Pb5Sb8S17 (Eg = 1.5 eV) is a semiconductor. For Na8Sn2(Ge2S6)2, Eg = 2.06 eV.